Measured properties

When Fe (Im-3m, bcc, least-squares fit to combined data, for C, 233 to 623 K) is measured, the activation energy of diffusion is 0.8307 eV. When TlBr (for Br, 523 to 693 K) is measured, the activation energy of diffusion is 0.77 eV. Researchers measured Fe (fcc, for C) and found that its activation energy of diffusion is 1.428 eV. When Si (interstitial diffusion, fit to combined high- and low-temperature data, for Cr, 293 to 1473 K) is measured, the activation energy of diffusion is 0.81 eV. Researchers measured V (bcc, self-diffusion, for V) and found that its activation energy of diffusion is 3.2 eV. When Fe (Im-3m, α, undeformed, for Fe) is measured, the activation energy of diffusion is 3.0008 eV. Researchers measured Zr0.85Ca0.15O1.85 (cubic fluorite, for O, 973 to 1373 K) and found that its activation energy of diffusion is 1.22 eV. Researchers measured Ag (single-vacancy process, for Ag) and found that its activation energy of diffusion is 1.76 eV. Researchers measured Ni61Sn39 (P63/mmc, B8_2, for Ni, in the basal plane) and found that its activation energy of diffusion is 2.14 eV. When Pr (bcc, for Au) is measured, the activation energy of diffusion is 0.87 eV. When Sn (for Sn, along a) is measured, the activation energy of diffusion is 1.09 eV. When Si (singly negative vacancy term, scales n/ni, for As) is measured, the activation energy of diffusion is 4.05 eV.